Values from experiment

Task: give the experimental result for Fe3Al2Si3O12 (almandine garnet, 294 to 1044 K).
Answer: volume thermal expansion coefficient 15.8 10⁻⁶/K

Task: give the experimental result for Na (273 to 352 K).
Answer: volume thermal expansion coefficient 208 10⁻⁶/K

Task: give the experimental result for Mg3Al2(SiO4)3 (garnet, 673 K).
Answer: volume thermal expansion coefficient 26 10⁻⁶/K

Task: give the experimental result for Co (373 K).
Answer: volume thermal expansion coefficient 35.6 10⁻⁶/K